Reported measurements

compound	unit cell (experimental)
Sr3Nd(PO4)3 (I-43d, powder, eulytite)	a = 10.15 Å
Sr12.6Pb6.4Ge11Se44 (hexagonal)	a = 19.99 Å, c = 12.05 Å
GdFe11TiN (I4/mmm, ThMn12 type)	a = 8.62 Å
Sm2Si2O7 (powder, type G (pseudo-orthorhombic, P21/n))	a = 5.38 Å, b = 8.56 Å, c = 12.86 Å